formula	quadrupole splitting (lab-measured) [mm/s]
FeS2 (Pnnm, marcasite, for Fe, 81 K)	0.5
Li3.74Ti2.83Fe0.13O7 (Pnma, ramsdellite, octahedral Fe(II), 66% subspectrum; electrochemically lithiated, for Fe)	2.59
FeCr2S4 (Fd-3m, thiospinel (daubréelite), high-spin tetrahedral Fe2+, magnetically ordered, for Fe, 77 K)	0.17
Sn (beta, for Sn, 77 K)	0.19
Te2O4(HNO3) (for Te, 80 K)	6
Gd5Ge2Si1.54Sn0.46 (Pnma, powder, orthorhombic Gd5Si4 type, 4(c) site, 13% area; magnetic splitting not resolved, for Gd, 4.2 K)	3.47
FeOOH (α, for Fe, 77 K)	0.25
CaTi0.90Fe0.10O2.95 (octahedral site, for Fe, 295 K)	0.58
FeN0.098 (Fm-3m, austenite, Fe with one nearest N (random-model fit), for Fe)	0.25
BaSnF4 (for Sn, 298 K)	1.53
SnF4 (for Sn)	1.82
FeOOH (powder, goethite, natural, in sedimentary rock, possibly Al/Ti substituted, for Fe, 78 K)	0.25
Fe3(PO4)2(OH)3(H2O)5 (ferristrunzite, Fe3+, Fe(2) site, for Fe, 298 K)	0.74
KAl3Si3O10(OH)2 (muscovite, Fe3+ impurity, cis octahedral site, for Fe, 298 K)	0.74
Au76Fe1Ge13Si10 (amorphous, for Fe)	0.4
CuFe2O4 (powder, tetragonal spinel, B site, magnetic sextet, for Fe, 298 K)	0.357
MnFe4(PO4)3(OH)5 (frondelite, Fe3+, M1 site, 39% area, natural mineral, for Fe, 298 K)	0.26
Na2TeO3 (for Te, 80 K)	5.94
Mg0.13Fe0.87SiO3 (Pbca, orthopyroxene, M2 site, for Fe, 77 K)	2.04
CuFe2O4 (for Fe)	0.66
Rb2FeF5 (powder, for Fe, 150 K)	0.71
Fe2F5(H2O)2 (Fe3+ site, for Fe, 293 K)	0.56
(NH4)2FeCl5(H2O) (for Fe, 77 K)	0.23
CaFeTi2O6 (polycrystal, perovskite, tetrahedral Fe2+ site; strongly temperature dependent, for Fe)	0.57
AuSe (powder, α, Au(I) site, side-by-side doublet fit, for Au)	4.87
Fe16N2 (α'', Fe site, 3rd neighbour of N, for Fe, 293 K)	0.09
FeOOH (akaganeite, second of two doublets, for Fe, 300 K)	0.95
Sn2P2O7 (for Sn)	1.61
FeAsS (arsenopyrite, natural mineral, for Fe)	1.049
MnTe2 (Pa-3, pyrite, paramagnetic state, above 83.8 K, for Te)	7.7
Ca3Fe2(SiO4)3 (Ia-3d, andradite (garnet), octahedral Fe3+ site, for Fe, 77 K)	0.55
EuCoO3 (given as eVzzQ, for Eu, 77.4 K)	6.06